[experimental] GaP (cubic, 77 K): band gap = 2.3 eV
[experimental] K2Hg3Ge2S8 (β, monoclinic): band gap = 2.7 eV